| compound | core-level binding energy [eV], experimental |
|---|---|
| Ca10(PO4)6(OH)2 (film, hydroxyapatite, 2p1/2, C 1s at 285.0 eV, for Ca) | 350.7 |
| Tb (4f, final state 6H, relative to Fermi level, for Tb) | 10.3 |
| NaCl (2p, relative to vacuum, charging corrected, for Na) | 35.6 |
| TeO2 (approximate, for Te) | 576 |
| In (3p3/2, relative to Fermi level, for In) | 665.1 |
| GeO2 (O 1s, referenced to adventitious C 1s at 284.6 eV, for O) | 531.3 |
| NaF (1s, for Na) | 1071 |
| Se (2p1/2, for Se) | 1476 |
| SrF2 (3s, for Sr) | 359 |
| TeO2 (film, 3d5/2, surface oxide on ZnTe film, for Te, 298 K) | 576.9 |
| Po (3d5/2, for Po) | 2683 |
| MoO3 (Mo 3d, component peak on worn CrMoN film surface, for Mo) | 232.4 |
| InF3 (3d5/2, for In) | 446 |
| Mg (L1 (2s), for Mg) | 89.4 |
| Na (2p, for Na) | 31 |
| NaBaBi2(PO4)3 (I-43d, powder, eulytite, 1s, main lattice peak, 0.05 Sm3+ doped, C 1s reference, for O) | 530.8 |
| Ni (L3 edge (2p3/2), for Ni) | 852.7 |
| Co(OH)2 (Co 2p3/2, for Co) | 780.7 |
| K3Cr(NO)(CN)5 (N 1s, nitrosyl nitrogen, for N) | 400.7 |
| Nd2CuO4 (ceramic, T', 3d3/2 main line, for Nd) | 1004 |
| TiO2 (I41/amd, anatase, O 1s, for O) | 530 |
| WO3 (film, 4f7/2, electrodeposited, possibly partly hydrated, for W) | 35.46 |
| Ni (film, 2p1/2, brush-plated, for Ni) | 869.3 |
| Cs (4s, for Cs) | 232.3 |
| TiH1.9 (2p3/2, for Ti) | 454.5 |
| Co (3s, relative to Fermi level, for Co) | 101 |
| Nd (4d, unsplit, for Nd) | 118 |
| Sm (5p, for Sm) | 21.3 |
| KNiF3 (2p3/2, charging-corrected, relative to vacuum, for K) | 297.7 |
| Pb (5d3/2, for Pb) | 20.8 |
| NaF (2s, for Na) | 66.2 |
| Th(SO4)2(H2O)9 (4f5/2, for Th) | 347.53 |